Co2SiO4 (Pnma, olivine, Co2 site (x,1/4,z), total moment, for Co, 2.5 K) was studied experimentally, and its ordered moment equals 3.4 μB. Co2SiO4 (Pnma, Co1 (4a) site, for Co, 2.5 K) was studied experimentally, and its ordered moment equals 3.9 μB. As measured, Ni3Mn (Pm-3m, Cu3Au type, ordered state, for Mn) is found to have an ordered moment of 3.8 μB. As measured, Tm (P63/mmc, hcp, for Tm) is found to have an ordered moment of 7 μB. As measured, MnAl (τ, for Mn) is found to have an ordered moment of 1.9 μB. As measured, Cr (for Cr) is found to have an ordered moment of 0.5 μB. NdFeO3 (powder, for Fe, along a, 293 K) was studied experimentally, and its ordered moment equals 3.3 μB. As measured, DyPd2Sn (for Dy, 1.2 K) is found to have an ordered moment of 6.7 μB. Sr2CuO3 (for Cu) was studied experimentally, and its ordered moment equals 0.06 μB. As measured, CrPt3 (Pm-3m, Cu3Au type, ordered state, for Pt) is found to have an ordered moment of 0.27 μB. Pd2MnAl (Pm-3m, cubic, for Mn, 4.2 K) was studied experimentally, and its ordered moment equals 4.4 μB. As measured, Li0.05Mn0.95Se (NaCl type, printed per metal atom, for Mn, 4.2 K) is found to have an ordered moment of 4.5 μB. Cr2S3 (hexagonal, for Cr) was studied experimentally, and its ordered moment equals 2.1 μB. As measured, Er0.9Dy0.1 (c-axis component of cone, average per rare-earth atom, along c, 4.2 K) is found to have an ordered moment of 7.6 μB. As measured, CeB6 (phase III, double-k commensurate structure, for Ce) is found to have an ordered moment of 0.28 μB. As measured, YBa2Cu2.7Fe0.3O6.60 (powder, saturation, Cu2 plane site, mixed Cu/Fe, for Cu) is found to have an ordered moment of 0.4 μB.